- Al6Si2O13 (along c): linear thermal expansion coefficient (measured) 5.7 10⁻⁶/K
- ThO2 (ceramic, mean up to the upper temperature): linear thermal expansion coefficient (measured) 8.6 10⁻⁶/K
- GaAs (F-43m, zinc blende, 300 K): linear thermal expansion coefficient (measured) 5.87 10⁻⁶/K
- USi2 (293 to 1173 K): linear thermal expansion coefficient (measured) 16.8 10⁻⁶/K
- Ni (473 K): linear thermal expansion coefficient (measured) 13.9 10⁻⁶/K
- Si3N4 (ceramic, hot pressed, 300 to 1260 K): linear thermal expansion coefficient (measured) 3.1 10⁻⁶/K
- Cu0.58Ni0.42 (273 to 773 K): linear thermal expansion coefficient (measured) 16.82 10⁻⁶/K
- Sb (800 K): linear thermal expansion coefficient (measured) 11.7 10⁻⁶/K
- CoSn3: linear thermal expansion coefficient (measured) 15 10⁻⁶/K
- Ca0.015Mg0.305Fe0.68SiO3 (clinohypersthene, d100 spacing, along a*, 293 to 973 K): linear thermal expansion coefficient (measured) 8.3 10⁻⁶/K
- ThO2 (mean linear coefficient, 273 to 1273 K): linear thermal expansion coefficient (measured) 9.2 10⁻⁶/K
- Th0.05Ce0.90Zr0.05O2 (Fm-3m, fluorite, 293 to 1473 K): linear thermal expansion coefficient (measured) 11.91 10⁻⁶/K
- Sn (β, in the basal plane, 200 K): linear thermal expansion coefficient (measured) 14.8 10⁻⁶/K
- K2SO4 (along c, 300 K): linear thermal expansion coefficient (measured) 42.6 10⁻⁶/K
- Te (trigonal, along c, 293 K): linear thermal expansion coefficient (measured) -2.3 10⁻⁶/K
- La3Ga5SiO14 (langasite, along c): linear thermal expansion coefficient (measured) 4.08 10⁻⁶/K